Experimental results

Task: give the experimental result for BaO (3d5/2, for Ba).
Answer: core-level binding energy 779.85 eV

Q: What core-level binding energy has been measured for Cu2O (2p3/2, approximate, for Cu)?
A: 933 eV.

Q: What core-level binding energy has been measured for Ti (2p3/2, for Ti)?
A: 454.1 eV.

Task: give the experimental result for Rh (4p, for Rh).
Answer: core-level binding energy 48 eV

Task: give the experimental result for NaF (1s, C 1s = 285.0 eV reference, for F).
Answer: core-level binding energy 684.6 eV

Task: give the experimental result for Ta (4p3/2, for Ta).
Answer: core-level binding energy 402 eV

Q: What core-level binding energy has been measured for CsI (5s1/2, for I)?
A: 14.6 eV.

Task: give the experimental result for CeO2 (film, 3d5/2, lowest component of multiplet, C 1s at 284.6 eV, for Ce).
Answer: core-level binding energy 882 eV

Task: give the experimental result for Fe2O3 (film, Fe 2p, fitted component of mixed oxide scale on steel oxidised at 700 C, for Fe).
Answer: core-level binding energy 711.35 eV

Task: give the experimental result for LiBr (1s, relative to Fermi level, for Li).
Answer: core-level binding energy 56.1 eV

Q: What core-level binding energy has been measured for Hf (3p3/2, for Hf)?
A: 2107.6 eV.

Task: give the experimental result for K2BeF4 (3s, charging-corrected, relative to vacuum, for K).
Answer: core-level binding energy 38.6 eV

Q: What core-level binding energy has been measured for Rh (Rh 3d3/2, C 1s reference 285.0 eV, for Rh)?
A: 312.1 eV.

Task: give the experimental result for KCl (2p1/2, for Cl).
Answer: core-level binding energy 199 eV

Task: give the experimental result for Ni2O3 (Ni 2p3/2, component in nanocrystalline NiO film, for Ni).
Answer: core-level binding energy 855.7 eV

Task: give the experimental result for Os (M4 (3d3/2), for Os).
Answer: core-level binding energy 2031 eV

Task: give the experimental result for SnO2 (3d5/2, for Sn).
Answer: core-level binding energy 486.6 eV

Task: give the experimental result for Ta2O5 (amorphous, film, O 1s, dual ion beam sputtered, for O).
Answer: core-level binding energy 530.2 eV

Q: What core-level binding energy has been measured for PdO (1s, for O)?
A: 530.1 eV.

Task: give the experimental result for Pr (3p1/2, for Pr).
Answer: core-level binding energy 1339 eV

Q: What core-level binding energy has been measured for Zr2N2O (film, O 1s, fitted component in mixed oxide-nitride coating, after sputtering, for O)?
A: 531.3 eV.

Task: give the experimental result for Ce (5s, for Ce).
Answer: core-level binding energy 37.8 eV

Task: give the experimental result for CeO2 (O 1s, for O).
Answer: core-level binding energy 529.4 eV

Q: What core-level binding energy has been measured for InSb (3d3/2, for In)?
A: 451.5 eV.

Q: What core-level binding energy has been measured for Pb (4p1/2, for Pb)?
A: 764 eV.

Q: What core-level binding energy has been measured for Gd (4s, exchange-split, for Gd)?
A: 378.6 eV.

Q: What core-level binding energy has been measured for In(OH)3 (3d5/2, for In)?
A: 444.6 eV.

Task: give the experimental result for Nd2CuO4 (ceramic, T', 3d3/2 main line, for Nd).
Answer: core-level binding energy 1004 eV

Q: What core-level binding energy has been measured for Zr (2p3/2, for Zr)?
A: 2221.3 eV.

Q: What core-level binding energy has been measured for La (O1, for La)?
A: 33 eV.

Q: What core-level binding energy has been measured for ZrO2 (Zr 3d5/2, for Zr)?
A: 182.2 eV.

Task: give the experimental result for K3Cr(OH)6Mo6O18(H2O)7 (1s, C 1s = 285.0 eV reference, for O).
Answer: core-level binding energy 531.1 eV